Table 6. Band gap of some solids
Material	$E_g$ (eV)
Li2ZnSnS4	2.87
ZnTm2S4	3.6